{"formula": "SiC (ceramic, pressureless sintered, density 3.0 g/cm3)", "source": "experimental", "linear thermal expansion coefficient [10⁻⁶/K]": 4}
{"formula": "LiF (Fm-3m)", "source": "experimental", "linear thermal expansion coefficient [10⁻⁶/K]": 36}
{"formula": "HfMgMo1.5W1.5O12 (along b)", "source": "experimental", "linear thermal expansion coefficient [10⁻⁶/K]": 6.59}
{"formula": "SiC (α, hexagonal)", "source": "experimental", "linear thermal expansion coefficient [10⁻⁶/K]": 4.5}
{"formula": "Ti (polycrystal, commercially pure grade 1/2)", "source": "experimental", "linear thermal expansion coefficient [10⁻⁶/K]": 8.6}
{"formula": "InAs (12 K)", "source": "experimental", "linear thermal expansion coefficient [10⁻⁶/K]": -0.125}
{"formula": "Ne (solid, averaged over directions, 10 K)", "source": "experimental", "linear thermal expansion coefficient [10⁻⁶/K]": 337}
{"formula": "TiO2 (P42/mnm, rutile, in the basal plane, 298 K)", "source": "experimental", "linear thermal expansion coefficient [10⁻⁶/K]": 6.92}
{"formula": "GeSe2 (amorphous)", "source": "experimental", "linear thermal expansion coefficient [10⁻⁶/K]": 15.7}
{"formula": "B4C (mean linear coefficient, 273 to 1273 K)", "source": "experimental", "linear thermal expansion coefficient [10⁻⁶/K]": 4.5}
{"formula": "Ho (P63/mmc, hcp, average over directions)", "source": "experimental", "linear thermal expansion coefficient [10⁻⁶/K]": 10.7}
{"formula": "Ni (polycrystal, 81 to 289 K)", "source": "experimental", "linear thermal expansion coefficient [10⁻⁶/K]": 10}